Laboratory data

By experiment, one obtains for Bi2Sr2Ca2Cu3O10 (nominal formula, oxygen content variable) a superconducting temperature of 110 K.
By experiment, one obtains for LuRuB2 (Pnma) a superconducting temperature of 9.9 K.
Measurements on Nb3Sn (polycrystal, A15, midpoint, doped with 0.4 at.% Zr) yield a superconducting temperature of 17.7 K.
By experiment, one obtains for TaS2 (hexagonal) a superconducting temperature of 0.8 K.
Measurements on B2OsY yield a superconducting temperature of 2.22 K.
By experiment, one obtains for LaPb3 (Pm-3m, AuCu3 type) a superconducting temperature of 4.1 K.
Measurements on Nb3Sn (β, sample with a = 5.2892 A) yield a superconducting temperature of 17.1 K.
By experiment, one obtains for CeCu2Si2 (polycrystal) a superconducting temperature of 0.72 K.
Measurements on YBa2Cu4O8 (Cmmm, Y124, bulk, synthesised at high oxygen pressure) yield a superconducting temperature of 81 K.
Measurements on Bi2Sr2Ca2Cu3O10 (approximate, often with partial Pb substitution for Bi) yield a superconducting temperature of 110 K.
By experiment, one obtains for Nb0.75Hf0.25 (Im-3m, polycrystal, bcc, cold-worked) a superconducting temperature of 9.6 K.
By experiment, one obtains for TlBa2Ca3Cu4O11 (tetragonal, maximum reported Tc) a superconducting temperature of 127 K.
Measurements on YBa2Cu3O7 (oxygen-deficient) yield a superconducting temperature of 92 K.
Measurements on DyBa2Cu3O7 (ceramic, layered perovskite) yield a superconducting temperature of 88 K.
Measurements on HgBa2CaCu2O6 (film, Hg-1212, end of transition, on (100) SrTiO3) yield a superconducting temperature of 121 K.
Measurements on InNb3 (Pm-3n, A15, prepared at high pressure and temperature) yield a superconducting temperature of 9.2 K.
By experiment, one obtains for AuIn2 (zero field, SRD1000 reference sample) a superconducting temperature of 0.208 K.
Measurements on Al3Os (C16) yield a superconducting temperature of 5.9 K.
Measurements on Bi2Sr2Ca2Cu3O10 (film, 2223, thick film) yield a superconducting temperature of 110 K.
By experiment, one obtains for YBa2(Cu0.99Ni0.01)3O7 (orthorhombic, zero resistance, d about 0) a superconducting temperature of 87 K.
By experiment, one obtains for Cu1.8Mo6S8 a superconducting temperature of 10.8 K.
Measurements on Nb3Sn (amorphous, approximate) yield a superconducting temperature of 3 K.
Measurements on Na2Rb0.5Cs0.5C60 (primitive cubic) yield a superconducting temperature of 8.4 K.
By experiment, one obtains for Tl2Ba2CuO6 (2201) a superconducting temperature of 80 K.